Values from experiment

By experiment, one obtains for PtP2 (Pa-3, pyrite) a unit cell of a = 5.696 Å.
By experiment, one obtains for Ca(Er0.5Nb0.5)O3 (monoclinic) a unit cell of a = 4.02 Å, b = 4.01 Å, c = 4.02 Å.
By experiment, one obtains for Rb2(VO)(P2O7) a unit cell of a = 7.101 Å, b = 9.172 Å, c = 12.801 Å.
By experiment, one obtains for RbFeF4 (α, orthorhombic, 298 K) a unit cell of c = 7.62 Å.
Measurements on Y0.1Mo0.05Er0.05Bi0.8O1.575 (Fm-3m, ceramic, δ (face-centred cubic), 298 K) yield a unit cell of a = 5.543 Å.
By experiment, one obtains for YFe2O4 (R-3m, (1,1)-type) a unit cell of a = 3.518 Å.
By experiment, one obtains for AuV3 (Pm-3n, A15) a unit cell of a = 4.883 Å.
By experiment, one obtains for PbSc0.4333W0.2167Zr0.35O3 (powder, perovskite, B-site disordered, given for doubled cell, twice the simple perovskite cell; temperature not stated (20 K or 290 K)) a unit cell of a = 8.205 Å.
Measurements on AuCN (hexagonal) yield a unit cell of a = 3.4 Å, c = 5.09 Å.
Measurements on CuNiSbS3 (lapieite) yield a unit cell of a = 7.422 Å, b = 12.508 Å, c = 4.9 Å.
Measurements on LiInSe2 (orthorhombic wurtzite-type, rose crystal) yield a unit cell of a = 7.194 Å, b = 8.416 Å, c = 6.793 Å.
By experiment, one obtains for TmGaZnO4 (R-3m, (1,1)-type) a unit cell of a = 3.43 Å, c = 25.07 Å.
By experiment, one obtains for PtSn (hP4) a unit cell of a = 4.11 Å.
Measurements on PrBa2Cu2.7Ni0.3O7 (ceramic, oxygen content 7-δ) yield a unit cell of a = 3.902 Å, b = 3.912 Å, c = 11.673 Å.
Measurements on Y2Fe14BH4.8 (P42/mnm, 298 K) yield a unit cell of a = 8.83 Å, c = 12.13 Å.
Measurements on Pd (Fm-3m, fcc) yield a unit cell of a = 3.88 Å.